Reported measurements

| formula | activation energy of diffusion [kJ/mol], measured |
|---|---|
| Nb (combined data from several sources, for N, 623 to 1873 K) | 162 |
| Pb (for Pt, 490 to 593 K) | 42 |
| SiO2 (amorphous, for H2O) | 71 |
| Re (P63/mmc, hcp, for N) | 154 |
| Si (for Ga, 1300 to 1600 K) | 376 |
| Mo (first of two exponential terms, for Mo, 1360 to 2773 K) | 437 |
| Al (lattice self-diffusion, for Al) | 143 |
| KAlSi3O8 (orthoclase, for K, 772 to 1073 K) | 285 |